{"formula": "C (diamond, natural diamond)", "source": "measured", "Young's modulus [GPa]": 1050}
{"formula": "Al (nominal composite matrix value)", "source": "measured", "Young's modulus [GPa]": 70}
{"formula": "V (773 K)", "source": "measured", "Young's modulus [GPa]": 113}
{"formula": "UO2 (ceramic, sintered, 3-10% porosity)", "source": "measured", "Young's modulus [GPa]": 180}